The band-gap energy is 3.59 eV for CdMoTeO6 and 0 eV for InMo6Se8.